Laboratory data

(ZnS)0.947(CuGaS2)0.053 (F-43m, zincblende) | experimental | unit cell a = 5.4 Å
Rb9.8K0.2Na0.4Ba0.6Al11.4Si12.6O48 (zeolite A (LTA), pseudocubic subcell) | experimental | unit cell a = 12.28 Å
Co(NH3)6I2 (Fm-3m, K2PtCl6 type (J1_1)) | experimental | unit cell a = 10.93 Å
Ni10P3Sn5 (Ni10P3Sn5 type, triclinic) | experimental | unit cell c = 10.1 Å
Ca2Mg5Si8O22(OH)2 (tremolite, I2/m setting) | experimental | unit cell a = 9.92 Å, b = 18.05 Å, c = 5.27 Å
SrSnO3 (powder, GdFeO3-type perovskite) | experimental | unit cell a = 5.71 Å, b = 5.7 Å, c = 8.07 Å
Tb2Ni2Al (Mo2NiB2 type) | experimental | unit cell a = 5.4 Å, b = 8.34 Å, c = 4.2 Å
Na3P3O9 (Pmcn setting) | experimental | unit cell a = 7.93 Å, b = 13.21 Å, c = 7.71 Å